Measured properties

By experiment, one obtains for PtF5(ClF3) (approximate) a melting point of 170 °C.
Measurements on N2H5Cl (solid, orthorhombic) yield a melting point of 89 °C.
By experiment, one obtains for As2S3 (orpiment) a melting point of 320 °C.
By experiment, one obtains for P(NH2)3O a melting point of 160 °C.
Measurements on Nb0.22V0.78 (minimum of the solid-solution melting curve) yield a melting point of 1860 °C.
Measurements on NpCl4 yield a melting point of 538 °C.
By experiment, one obtains for Cr2O3 (coating material, over 98% pure) a melting point of 2300 °C.
Measurements on S3Cl2 yield a melting point of -45 °C.
By experiment, one obtains for Se (grey (trigonal)) a melting point of 217 °C.
By experiment, one obtains for RuO4 (monoclinic) a melting point of 25.4 °C.
By experiment, one obtains for MgCl2 (R-3m) a melting point of 708 °C.
By experiment, one obtains for Li2B4O7 a melting point of 917 °C.
By experiment, one obtains for Ba(N3)2 (unirradiated control sample) a melting point of 201.5 °C.
By experiment, one obtains for Hg0.2Pb0.8 (Fm-3m, fcc solid solution, incongruent (peritectic)) a melting point of 193 °C.
By experiment, one obtains for CaV2O6 a melting point of 780 °C.
By experiment, one obtains for Pr (β bcc) a melting point of 931 °C.
By experiment, one obtains for La2S3 (cubic) a melting point of 2110 °C.
Measurements on La2O3 (hexagonal) yield a melting point of 2315 °C.
By experiment, one obtains for CaF2 (fluorite) a melting point of 1418 °C.
Measurements on Ag2CdSnS4 (incongruent) yield a melting point of 795 °C.
By experiment, one obtains for Cr2O3 a melting point of 2334 °C.
By experiment, one obtains for Ti5Si3 (P63/mcm, D8_8, Mn5Si3 type) a melting point of 2120 °C.
Measurements on KAg(NO3)2 yield a melting point of 125 °C.
Measurements on K3Ce2Cl9 yield a melting point of 675 °C.